formula & method & unit cell \\
\hline
NaFePO4F (orthorhombic) & experiment & c = 11.366 Å \\
VAl6 (P63/mmc, hexagonal) & experiment & a = 7.718 Å, c = 17.15 Å \\
Pb4Bi12Se6.2S15.8 (orthorhombic) & experiment & a = 4.084 Å, b = 13.427 Å, c = 37.476 Å \\
(NH4)3Rh(NO2)6 (Fm-3) & experiment & a = 10.93 Å \\
CaMn7O12 (R-3, powder, rhombohedral, perovskite-like) & experiment & a = 10.442 Å, c = 6.343 Å \\
Pb5Sb8S17 (plagionite) & experiment & b = 11.82 Å \\
Cu3PS4 & experiment & a = 7.296 Å \\
I2 (orthorhombic, 298 K) & experiment & a = 7.27 Å, b = 4.79 Å, c = 9.79 Å \\
NaBr (Fm-3m, NaCl structure, 299 K) & experiment & a = 5.977 Å \\
CdFe2O4 (Fd-3m, H1_1 (spinel type)) & experiment & a = 8.69 Å \\
Ag2Se (α, orthorhombic) & experiment & c = 7.762 Å \\
SmNi2.9Ga2.1 (HoNi2.6Ga2.4 type) & experiment & a = 8.79 Å, c = 4.13 Å \\